| compound | magnetic order, experimental |
|---|---|
| CrI3 (BiI3 type) | ferromagnetic |
| CoSO4 (α, canted, four sublattices, no net moment) | antiferromagnetic |
| MnBi2Te4 (A-type, ferromagnetic within each septuple layer) | antiferromagnetic |
| CoCrFeNi (fcc, homogenized; paramagnetic at 300 K, 5 K) | ferromagnetic |
| Mn3B4 (Immm, Ta3B4 type) | antiferromagnetic |
| MnV2O4 (tetragonal spinel) | ferrimagnetic |
| Ba0.33Sr0.67LaMnTiO6 | ferromagnetic |
| Co2MnSi (Heusler) | ferromagnetic |
| EuTe (bulk, Heisenberg type II) | antiferromagnetic |
| SrRuO3 (perovskite, itinerant-electron) | ferromagnetic |
| CrSb (hexagonal, NiAs-related) | antiferromagnetic |
| LaMnO3 (A-type ordering, insulator) | antiferromagnetic |